{"formula": "Cs (273.15 K)", "source": "experimental", "resistivity [μΩ cm]": 19}
{"formula": "Os (hcp, 293 K)", "source": "experimental", "resistivity [μΩ cm]": 9.7}